Cu (approximate) | experimental | melting point 1083 °C
Bi2O3 (Fm-3m, δ (cubic fluorite)) | experimental | melting point 825 °C
Nd2B5 (incongruent) | experimental | melting point 2000 °C
S (β (monoclinic)) | experimental | melting point 119 °C
NbB | experimental | melting point 2900 °C
DyGa3 (incongruent) | experimental | melting point 800 °C
CaFCl (incongruent) | experimental | melting point 736 °C
Ag8SiS6 | experimental | melting point 959 °C
Pt0.928Os0.072 (solidus) | experimental | melting point 1820 °C
Bi2Te3 | experimental | melting point 575 °C
Cs0.8Sn4.3Bi10.6Se21 | experimental | melting point 690 °C
ZrN | experimental | melting point 2960 °C
Ca5Mg2Si6O19 (incongruent) | experimental | melting point 1365 °C
BaAl2Si2O8 (approximate) | experimental | melting point 1760 °C
MgO (in CO and N2) | experimental | melting point 2852 °C
Tl2CoCl4 (incongruent) | experimental | melting point 346 °C